Experimental results

According to lab measurements, Fe0.625Ni0.375 (mean moment, mainly fcc, 2 K) has a saturation moment per atom of 1.914 μB.
In the laboratory, Y6Fe23H16 (Fm-3m, powder, Th6Mn23 type, 4.2 K) shows a saturation moment per atom of 1.33 μB.
In the laboratory, MgAl0.3Fe1.7O4 (Fd-3m, spinel, air quenched, 110 K) shows a saturation moment per atom of 0.167 μB.
In the laboratory, ErFe1.85V0.15H3.9 (Fd-3m, MgCu2 type) shows a saturation moment per atom of 0.41 μB.
In the laboratory, Co2FeAl (Fm-3m, Heusler L21) shows a saturation moment per atom of 1.3 μB.
In the laboratory, HoFe0.4Mn1.6 (P63/mmc, powder, C14 (MgZn2 type), 4.2 K) shows a saturation moment per atom of 3.04 μB.
In the laboratory, EuO (possibly Eu2+ deficient) shows a saturation moment per atom of 3.4 μB.
In the laboratory, SmNi3MnB shows a saturation moment per atom of 0.22 μB.